Reported measurements

compound	linear thermal expansion coefficient (experimental) [10⁻⁶/K]
La0.79Sr0.2MnO3 (oxygen content 3-delta)	10.8
InSb (F-43m, sphalerite, 300 K)	4.7
H2O (ice, approximate)	51
SiC (ceramic, sintered, 298 to 1273 K)	4
Zr (polycrystal, commercially pure, 293 to 373 K)	5.04
Pu (monoclinic, 298 K)	53.8
MgAl2O4 (spinel, 373 to 1173 K)	8.9
Bi0.84Sb0.16 (well-annealed alloy, 10 wt% Sb, provisional, 293 K)	11.7
Mn (γ (fcc))	45.2
VO2 (P42/mnm, rutile, metallic phase, just above the 340 K transition, along a)	5
SiC (ceramic, sintered with B additive, 3.10 g/cm3, 293 to 1273 K)	4.9
In (along a, 100 K)	28.4